formula & method & cohesive energy [eV per atom] \\
\hline
Fe (heat of sublimation) & experiment & 4.3 \\